Ga (heat of sublimation to free atoms, 298 K) by measurement -> cohesive energy 66 kcal/mol
Nb (298 K) by measurement -> cohesive energy 175.2 kcal/mol
V (sublimation enthalpy at 298 K, 298 K) by measurement -> cohesive energy 123 kcal/mol
CsH (atomization energy per formula unit) by measurement -> cohesive energy 82 kcal/mol
CaI2 by measurement -> cohesive energy 221.3 kcal/mol
Ir (enthalpy of atomization at 298 K, 298 K) by measurement -> cohesive energy 160 kcal/mol
Au (Fm-3m, fcc, heat of sublimation) by measurement -> cohesive energy 87.6 kcal/mol
Bi (sublimation enthalpy at 298 K, 298 K) by measurement -> cohesive energy 47.5 kcal/mol